GdBa2Cu3O7 (oxygen content approximate) | experimental | superconducting temperature 94 K
Nb (film, zero-resistance temperature, 10 nm thick film including 2.7 nm native oxide) | experimental | superconducting temperature 4.2 K
Tl2Ba2Ca2Cu3O10 (Tl-2223, approximate) | experimental | superconducting temperature 108 K
PdTe | experimental | superconducting temperature 3.85 K
NbTi | experimental | superconducting temperature 9.3 K
PbMo6S8 (R-3, Chevrel phase, rhombohedral, maximum reported value) | experimental | superconducting temperature 15 K
Ru (natural isotopic composition) | experimental | superconducting temperature 0.47 K
ScGe2 | experimental | superconducting temperature 1.3 K